[measured] Bi0.7Yb1.3WO6: unit cell = a = 8.107 Å, b = 3.705 Å, c = 15.838 Å
[measured] KC8 (KC8 type): unit cell = a = 4.94 Å, c = 21.345 Å
[measured] HgSn10 (P6/mmm): unit cell = a = 3.2 Å, c = 2.98 Å
[measured] Pb(Mn0.3333Nb0.6667)0.05(Zr0.45Ti0.55)0.95O3 (tetragonal): unit cell = a = 4.02 Å, c = 4.13 Å